compound & method & transition pressure [kbar] \\
\hline
H2O (ice I, to ice II, at I-II-III triple point, 238.45 K) & experiment & 2.13 \\
Fe (α, to ϵ, shock loading) & experiment & 130 \\
Cs (Im-3m, bcc (Cs I), to fcc (Cs II)) & experiment & 23.3 \\
SmS (first-order volume collapse to mixed-valence phase, 298 K) & experiment & 6.5 \\
SmS (Fm-3m, rock salt, to metallic state, same rock-salt lattice, on loading, 298 K) & experiment & 6.5 \\
Fe2SiO4 (Pnma, olivine, to spinel structure, 973 K) & experiment & 51.5 \\
BaF2 (Fm-3m, fluorite, to orthorhombic alpha-PbCl2 structure, 423 K) & experiment & 12.5 \\
TlI (yellow orthorhombic, to cubic CsCl type) & experiment & 4.7 \\
MnGeO3 (orthopyroxene, to ilmenite structure, 973 K) & experiment & 25 \\
Y2O3 (cubic, to B-type monoclinic, at about 1000 C, 1273 K) & experiment & 25 \\
RbCl (Fm-3m, NaCl structure, to CsCl structure, approximate, 298 K) & experiment & 5.5 \\
GaP (ruby pressure scale) & experiment & 220 \\